composition & method & defect level below the conduction band [eV] \\
\hline
GaN (donor, n-type, fast neutron irradiated, proposed identity, for Ga interstitial) & experiment & 0.8 \\
BN (film, h-BN, donor, approximate, measured above 700 K, for Si) & experiment & 1.2 \\
Si ((100) face, interface defect at as-oxidized Si/SiO2 interface, peak of state distribution, for Pb1 center) & experiment & 0.42 \\
GaAs (film, thermal activation energy, one of three states of the center, for N-related metastable center) & experiment & 0.68 \\
GaAs (deep donor, optical ionization energy, for EL2) & experiment & 0.82 \\
Si (minority-carrier trap, p-type Czochralski Si, for oxygen precipitate) & experiment & 0.42 \\
Si (0/+ transition, for B interstitial) & experiment & 0.12 \\
GaP (F-43m, zincblende, shallow donor, P site, for S) & experiment & 0.107 \\
Si (donor, substitutional, for Rh) & experiment & 0.52 \\
Si (acceptor, irradiated bulk Si, for vacancy-oxygen pair) & experiment & 0.17 \\
RbBr (donor, thermal dissociation energy W from exp(-W/2kT), additively coloured crystal, for F centre) & experiment & 1.4 \\
GaAs (bulk, extrapolated to 0 K, for Cr, 0 K) & experiment & 0.81 \\
Si (for Re) & experiment & 0.5 \\
Si (approximate, for vacancy-antimony pair) & experiment & 0.4 \\
Si (cobalt-related trap, for Co) & experiment & 0.23 \\
Ge (double acceptor, doubly charged A2-, for Co) & experiment & 0.3 \\
GaP (F-43m, zincblende, deep acceptor, for Cr) & experiment & 0.5 \\
GaP (isoelectronic electron trap, nearest-neighbour Zn-O pair, for Zn-O complex) & experiment & 0.3 \\
GaP (ground state, below X-point minima, low temperature (well below 100 K), for Cr) & experiment & 1.2 \\
Ge (double donor, 0/+, for oxygen thermal donor, Hall) & experiment & 0.017 \\
Si (donor, ionisation of neutral As, for As) & experiment & 0.054 \\
Si (Fd-3m, diamond, donor, for Li) & experiment & 0.033 \\
SiC (P63mc, 4H, acceptor, deep Cr3 level, for Cr) & experiment & 0.74 \\
Si (donor, one of two levels, for O) & experiment & 0.16 \\